(NH4)3BiCl6 (for Bi-Cl) | measured | bond length 2.712 Å
CuLaO2 (for Cu-O) | measured | bond length 1.85 Å
RuSb (for Ru-Sb) | measured | bond length 2.66 Å
C60 (fcc, C-C single bond within molecule, for C-C) | measured | bond length 1.455 Å
Fe3S4 (Fd-3m, powder, greigite, tetrahedral site, for Fe-S) | measured | bond length 2.147 Å
ThSiO4 (I41/amd, thorite (zircon type), for Si-O) | measured | bond length 1.63 Å
Ga2MgO4 (Fd-3m, spinel, for Mg-O) | measured | bond length 2.03 Å
Se(SeCN)2 (orthorhombic, for Se-C) | measured | bond length 1.83 Å
FeP2 (marcasite type, mean of two inequivalent distances, for Fe-P) | measured | bond length 2.27 Å
Ca5As3 (P63/mcm, Mn5Si3 type, for Ca-As) | measured | bond length 2.9 Å
(ClS)2N(MoCl5(NSCl)) (P21/c, Cl(2), trans to N in anion, for Mo-Cl) | measured | bond length 2.468 Å
FeS (P63/mmc, NiAs type, for Fe-S) | measured | bond length 2.49 Å
Al2(CrO4)2(Cr2O7)(H2O)4 (α, bridging Cr-O, for Cr-O) | measured | bond length 1.76 Å
K2LiBO3 (C2, two of the three B-O bonds, for B-O) | measured | bond length 1.4 Å
KRe6Se5Cl9 (Pn-3, for Re-Re) | measured | bond length 2.61 Å
Ca2CuO3 (along the chains, for Cu-O) | measured | bond length 1.89 Å
MoPt2 (Immm, MoPt2 type (oI6), for Mo-Pt) | measured | bond length 2.68 Å
LaSb (Fm-3m, NaCl type (B1), for La-Sb) | measured | bond length 3.245 Å
PtI3 (average, Pt(IV) site, for Pt-I) | measured | bond length 2.685 Å
C (P63/mmc, graphite, within the sheet, for C-C) | measured | bond length 1.42 Å
NbAs2 (NbAs2 type, monoclinic, for Nb-Nb) | measured | bond length 3.01 Å
OsAs2 (loellingite, four of the six metal-anion bonds, for Os-As, 298 K) | measured | bond length 2.477 Å
LiPdF6 (for Pd-F) | measured | bond length 1.899 Å
KCrF3 (short bonds of Jahn-Teller distorted octahedron, for Cr-F) | measured | bond length 2 Å
In2O3 (R-3c, corundum, shorter of two In-O distances, for In-O) | measured | bond length 2.07 Å
GaPO4 (P3121, low-quartz, two shorter of four bonds, for P-O) | measured | bond length 1.523 Å
GaPO4 (average P-O bond length, for P-O) | measured | bond length 1.56 Å
Sr2CuO3.9 (I4/mmm, powder, K2NiF4 type, for Cu-O) | measured | bond length 1.9 Å
La0.75Al0.25FeO3 (orthorhombic perovskite, Fe-O1 bond, for Fe-O) | measured | bond length 2 Å
SnS (Pnma, orthorhombic (herzenbergite), for Sn-S) | measured | bond length 2.68 Å
Tl2Ba2CaCu2O8 (2212, Ca site partly Tl-substituted, for Ca-O, 130 K) | measured | bond length 2.462 Å
Co(NH3)6I3 (for Co-N) | measured | bond length 1.936 Å